Experimental results

compound	superconducting temperature (experimental) [K]
Sr2RuO4 (perovskite)	1.4
Bi2Sr2CaCu2O8 (BSCCO 2212)	95
NbRh (P4/mmm, L1_0)	3.76
SrC6 (graphite intercalation compound)	1.65
Pb0.71Bi0.29 (film, ε, 29 wt% Bi)	8.4
Tl2(Ba0.85Sr0.15)2Ca2Cu3O10 (I4/mmm, ceramic, Tl-2223, zero resistivity; nominal formula, Tl content 1.78)	110
Y0.85Ca0.15Ba2Cu3O6.68 (ceramic, orthorhombic)	80
BaPb0.8Bi0.2O3	7
B4LuRu4 (LuRu4B4 type (tI72))	2
In3Sn (approximate)	5.5
Y2Ba4Cu7O15 (orthorhombic, maximum reported Tc)	95
BaBi0.20Pb0.80O3 (perovskite)	11